{"formula": "Ba2MgSi2O7 (ceramic, at microwave frequency)", "source": "lab-measured", "static permittivity": 7}
{"formula": "Bi3.5La0.5Ti3O12 (at 1 MHz, polymeric precursor method)", "source": "lab-measured", "static permittivity": 112}
{"formula": "Ca0.8Nd0.1333TiO3 (ceramic, at microwave frequency)", "source": "lab-measured", "static permittivity": 119}
{"formula": "(PbMg0.3333Nb0.6667O3)0.655(PbTiO3)0.345 (ceramic, eps33, constant stress, along poling axis)", "source": "lab-measured", "static permittivity": 4952}
{"formula": "SnTe (298 K)", "source": "lab-measured", "static permittivity": 1770}
{"formula": "PbMg0.2367Nb0.4733Ti0.29O3 ([001] poled, free (constant stress), along poling, along [001])", "source": "lab-measured", "static permittivity": 5400}
{"formula": "Pb1.5Nb2O6.5 (ceramic, microwave frequency)", "source": "lab-measured", "static permittivity": 259}
{"formula": "CdSe (P63mc, wurtzite, in the basal plane)", "source": "lab-measured", "static permittivity": 9.3}
{"formula": "PbTiO3 (ceramic, tetragonal perovskite, approximate, 298 K)", "source": "lab-measured", "static permittivity": 200}
{"formula": "SiC (cubic, 298 K)", "source": "lab-measured", "static permittivity": 9.72}
{"formula": "C (Fd-3m, diamond, natural type IIa)", "source": "lab-measured", "static permittivity": 5.6}
{"formula": "Pb0.988(Ti0.48Zr0.52)0.976Nb0.024O3 (ceramic, poled, constant stress (free), along c)", "source": "lab-measured", "static permittivity": 1700}
{"formula": "HfO2 (film, MOCVD polycrystalline film, mainly monoclinic with second phase, 100 kHz-1 MHz)", "source": "lab-measured", "static permittivity": 20}
{"formula": "Y3Fe5O12 (Ia-3d, garnet, microwave-ferrite relative permittivity)", "source": "lab-measured", "static permittivity": 15}
{"formula": "Cd0.15Hg0.85Te", "source": "lab-measured", "static permittivity": 18}
{"formula": "Ba3CoNb2O9 (ceramic, perovskite, at microwave frequencies)", "source": "lab-measured", "static permittivity": 32}